formula & method & heat capacity [J/(mol K)] \\
\hline
Ag (mean over 20-100 C, 293 to 373 K) & experiment & 27 \\